Values from experiment

formula, source, elastic constant C15 [GPa]
"Be2SiO4 (R-3, phenacite, 298 K)", experimental, 3.5
"LiAlSi2O6 (spodumene, 298 K)", experimental, -40